Mg2Si (Fm-3m, C1) | lab-measured | melting point 1100 °C
Tl3CrF6 (α) | lab-measured | melting point 785 °C
Y2Ti2O7 | lab-measured | melting point 1827 °C
LiN(SO2F)2 | lab-measured | melting point 145 °C
Ga2S3 | lab-measured | melting point 1110 °C
NiSi (orthorhombic) | lab-measured | melting point 992 °C
N2H4(HNO3) (solid) | lab-measured | melting point 70.7 °C
Lu2O3 (cubic) | lab-measured | melting point 2490 °C
Pb4O3Br2 | lab-measured | melting point 707 °C
SrO | lab-measured | melting point 2532 °C
Mn (δ, bcc) | lab-measured | melting point 1234 °C
CrCl3(H2O)6 ([Cr(H2O)6]Cl3, violet, monoclinic) | lab-measured | melting point 95 °C